According to lab measurements, CdTe (self-diffusion, near the melting point, for Te) has a diffusion coefficient of 1e-09 cm²/s.
In the laboratory, Fe (self-diffusion, for Fe, 1033 K) shows a diffusion coefficient of 1.5e-12 cm²/s.
According to lab measurements, AgCl (interdiffusion, about 5 mol% concentration difference, for Na, 573 K) has a diffusion coefficient of 2.1e-10 cm²/s.
According to lab measurements, Fe (α, for N, 1073 K) has a diffusion coefficient of 7.3e-07 cm²/s.
In the laboratory, Li0.260WO3 (amorphous, film, chemical diffusion coefficient, evaporated film, for Li) shows a diffusion coefficient of 2.8e-11 cm²/s.
According to lab measurements, Fe (2.2 at% C, for C, 1273 K) has a diffusion coefficient of 3.7e-07 cm²/s.
According to lab measurements, Na0.04Ca0.96Mg0.96Fe0.05Al0.06Si1.96O6 (diopside, Al interdiffusion, oxygen pressure 1e-14, for Al, along c, 1453 K) has a diffusion coefficient of 3.2e-17 cm²/s.
In the laboratory, Mg1.6Ni0.4SiO4 (olivine, Ni-Mg interdiffusion, for Ni, along c, 1623 K) shows a diffusion coefficient of 1.2e-11 cm²/s.